By experiment, one obtains for AlN (ceramic, middle of five commercial grades, 298 K) a thermal conductivity of 170 W/(m K).

Measurements on Pt0.899Ir0.101 (composition converted from wt%) yield a thermal conductivity of 31 W/(m K).

By experiment, one obtains for Nd (total, at twice the Debye temperature) a thermal conductivity of 14 W/(m K).

By experiment, one obtains for SiC (ceramic, approximate value) a thermal conductivity of 93 W/(m K).

Measurements on Co (973 K) yield a thermal conductivity of 53 W/(m K).

By experiment, one obtains for B4C (R-3m, B4C type) a thermal conductivity of 27 W/(m K).

By experiment, one obtains for Al (commercial construction material) a thermal conductivity of 202 W/(m K).

By experiment, one obtains for Pt (293 to 373 K) a thermal conductivity of 69 W/(m K).

By experiment, one obtains for Cu (973 K) a thermal conductivity of 347 W/(m K).

By experiment, one obtains for As2S3 (amorphous, 283 K) a thermal conductivity of 0.16 W/(m K).

By experiment, one obtains for Si (cubic, 300 K) a thermal conductivity of 140 W/(m K).

Measurements on Al6Si2O13 (mullite, 1273 K) yield a thermal conductivity of 2.25 W/(m K).

By experiment, one obtains for C (diamond, 298 K) a thermal conductivity of 2090 W/(m K).

Measurements on BaO (Fm-3m, rocksalt, 183 K) yield a thermal conductivity of 3.8 W/(m K).

By experiment, one obtains for Zr0.5Hf0.5NiSn (F-43m, half-Heusler, total, annealing study sample, 298 K) a thermal conductivity of 4.3 W/(m K).

Measurements on BN (ceramic, hexagonal, hot-pressed, parallel to pressing direction, 1273 K) yield a thermal conductivity of 12.1 W/(m K).

Measurements on Mo (1366 K) yield a thermal conductivity of 100 W/(m K).

Measurements on Zn (hcp, 293 K) yield a thermal conductivity of 121 W/(m K).

By experiment, one obtains for Bi (rhombohedral, 273 K) a thermal conductivity of 8.2 W/(m K).

By experiment, one obtains for Fe a thermal conductivity of 70.9 W/(m K).

Measurements on LaMgAl11O19 (ceramic) yield a thermal conductivity of 2.6 W/(m K).

By experiment, one obtains for Co (highest-purity specimen, 300 K) a thermal conductivity of 100 W/(m K).

Measurements on Al6Si2O13 (mullite, 0% porosity, 1673 K) yield a thermal conductivity of 3.8 W/(m K).

By experiment, one obtains for B (800 K) a thermal conductivity of 7.96 W/(m K).

By experiment, one obtains for TaC0.99 (average value, 2000 K) a thermal conductivity of 42 W/(m K).

By experiment, one obtains for Si (solid at the melting point, 1687 K) a thermal conductivity of 25 W/(m K).

By experiment, one obtains for SiC (ceramic, hot pressed, 1273 K) a thermal conductivity of 45 W/(m K).

By experiment, one obtains for MgO (500 K) a thermal conductivity of 32 W/(m K).

By experiment, one obtains for VSi2 (70 K) a thermal conductivity of 50.2 W/(m K).

By experiment, one obtains for Al2O3 (R-3c, α, 1373 K) a thermal conductivity of 5.3 W/(m K).

By experiment, one obtains for C (Fd-3m, diamond, type IIa, 273 K) a thermal conductivity of 2650 W/(m K).

By experiment, one obtains for In (polycrystal, 400 K) a thermal conductivity of 74 W/(m K).